Reported measurements

- NdSe (298 K): formation enthalpy (measured) -409.9 kJ/mol
- SiO2 (listed as crystalline, 298 K): formation enthalpy (measured) -908.3 kJ/mol
- AgI (298 K): formation enthalpy (measured) -61.83 kJ/mol
- Ni2P (hexagonal, 298 K): formation enthalpy (measured) -184.9 kJ/mol
- FeS2: formation enthalpy (measured) -174 kJ/mol
- AgBr (298 K): formation enthalpy (measured) -100.6 kJ/mol
- Na2S(H2O)9: formation enthalpy (measured) -3074 kJ/mol
- AlCl3(H2O)6 (298 K): formation enthalpy (measured) -2691 kJ/mol
- Ca5Si6O17(H2O)5.5 (298 K): formation enthalpy (measured) -10687 kJ/mol
- Mo2S3: formation enthalpy (measured) -407.1 kJ/mol
- CdCO3 (trigonal): formation enthalpy (measured) -754 kJ/mol
- Ni3Se2 (298.15 K): formation enthalpy (measured) -179.5 kJ/mol
- YI3 (hexagonal, 298 K): formation enthalpy (measured) -616.7 kJ/mol
- BaPb3: formation enthalpy (measured) -176 kJ/mol
- Ga2Te3 (α): formation enthalpy (measured) -239 kJ/mol
- InSe (powder, uncertainty 13 kJ/mol, auxiliary data not documented, 298.15 K): formation enthalpy (measured) -118 kJ/mol